Laboratory data

Q: What thermal conductivity has been measured for Al2O3 (ceramic, corrected to zero porosity, 673 K)?
A: 13.1 W/(m K).

Q: What thermal conductivity has been measured for Cu (electrolytic tough pitch copper, 298 K)?
A: 388 W/(m K).

Task: give the experimental result for Yb0.05Y0.95AlO3 (along c, 298 K).
Answer: thermal conductivity 7.6 W/(m K)

Task: give the experimental result for YB6 (ceramic, total, hot-pressed sample, 298 K).
Answer: thermal conductivity 29.3 W/(m K)

Q: What thermal conductivity has been measured for Al (99% pure, 173 K)?
A: 206 W/(m K).

Q: What thermal conductivity has been measured for Al2O3 (ceramic, 99.8% alumina, commercial grade, 1073 K)?
A: 6.28 W/(m K).

Task: give the experimental result for ZrB2 (hexagonal).
Answer: thermal conductivity 127 W/(m K)

Q: What thermal conductivity has been measured for Ta (3200 K)?
A: 66.6 W/(m K).